{"formula": "Gd2ClC (R-3m, for Gd-C)", "source": "measured", "bond length [Å]": 2.5}
{"formula": "KBe2(BO3)F2 (C2, for Be-O)", "source": "measured", "bond length [Å]": 1.6}
{"formula": "TiC0.833 (Fm-3m, NaCl-type, metal-metal nearest-neighbour distance, not the shorter C-Ti bond, for Ti-Ti)", "source": "measured", "bond length [Å]": 3.1}
{"formula": "KH2PO4 (I-42d, tetragonal, for P-O, 298 K)", "source": "measured", "bond length [Å]": 1.5}
{"formula": "KH (for K-H)", "source": "measured", "bond length [Å]": 2.9}
{"formula": "TlI (apical bond of square pyramid, for Tl-I)", "source": "measured", "bond length [Å]": 3.4}
{"formula": "Ni (Fm-3m, Cu type, for Ni-Ni)", "source": "measured", "bond length [Å]": 2.5}
{"formula": "Cu12Sb4S13 (tetrahedrite, Cu(1) site, four bonds, for Cu-S)", "source": "measured", "bond length [Å]": 2.3}
{"formula": "NbI4 (short metal-metal pair distance in paired chain, for Nb-Nb)", "source": "measured", "bond length [Å]": 3.3}
{"formula": "Sr3(P3O9)2(H2O)7 (Pnma, mean over 9-coordinate Sr site, for Sr-O)", "source": "measured", "bond length [Å]": 2.7}
{"formula": "Mg2SiO4 (Pnma, forsterite, Si-O(2) bond, for Si-O, 1323 K)", "source": "measured", "bond length [Å]": 1.7}
{"formula": "(NH4)2Te(S2O3)2 (P21/c, monoclinic, Te-S4 bond, for Te-S)", "source": "measured", "bond length [Å]": 2.4}
{"formula": "BaBiO3 (perovskite, mean, 12-coordinated Ba, for Ba-O)", "source": "measured", "bond length [Å]": 3.1}
{"formula": "Pr2Si2O7 (RE Di A, mean over SiO4 tetrahedron, all Si sites, for Si-O)", "source": "measured", "bond length [Å]": 1.6}
{"formula": "CdGeP2 (I-42d, chalcopyrite, for Ge-P)", "source": "measured", "bond length [Å]": 2.3}
{"formula": "ThP (Fm-3m, NaCl type, for Th-P)", "source": "measured", "bond length [Å]": 2.9}
{"formula": "Fe (δ, bcc, for Fe-Fe, 1667 K)", "source": "measured", "bond length [Å]": 2.5}
{"formula": "TiTe (NiAs type, for Ti-Te)", "source": "measured", "bond length [Å]": 2.7}
{"formula": "NaCa2Al4(CO3)4(OH)8Cl (P4/nmm, tunisite, for Na-O)", "source": "measured", "bond length [Å]": 2.4}
{"formula": "CsF (for Cs-F)", "source": "measured", "bond length [Å]": 3}
{"formula": "Ga (amorphous, film, first peak of radial distribution function, for Ga-Ga, 4.2 K)", "source": "measured", "bond length [Å]": 2.9}
{"formula": "Y3Fe5O12 (Ia-3d, garnet, dodecahedral c site, longer of two distances, for Y-O)", "source": "measured", "bond length [Å]": 2.4}
{"formula": "CaNaAlSi2O7 (P-421m, melilite, tetrahedral 2a site, for Al-O)", "source": "measured", "bond length [Å]": 1.8}
{"formula": "NaY(SO4)2 (shortest Y-O distance, for Y-O)", "source": "measured", "bond length [Å]": 2.2}
{"formula": "Na6B18Se17 (C2/c, average, bridging Se, BSe3 unit, for B-Se, 293 K)", "source": "measured", "bond length [Å]": 2}
{"formula": "Cu0.071Cr0.944Fe1.985O4 (Fd-3m, powder, spinel, mean over mixed cations on tetrahedral A site, for A-O, 298 K)", "source": "measured", "bond length [Å]": 1.9}
{"formula": "Zn2SiO4 (willemite, mean over the four bonds of site Zn1, for Zn-O)", "source": "measured", "bond length [Å]": 2}
{"formula": "K2ZrF6 (for Zr-F)", "source": "measured", "bond length [Å]": 2.2}
{"formula": "TlMnF3 (for Mn-F)", "source": "measured", "bond length [Å]": 2.1}
{"formula": "SnBr2 (shortest of several unequal bonds, for Sn-Br)", "source": "measured", "bond length [Å]": 2.8}
{"formula": "SNSb2F11 (P21/c, bridging bonds, for Sb-F)", "source": "measured", "bond length [Å]": 2}
{"formula": "Ni4.6Si2B (I4/mcm, W5Si3 type, partially occupied Ni site, for Ni-Si)", "source": "measured", "bond length [Å]": 2.2}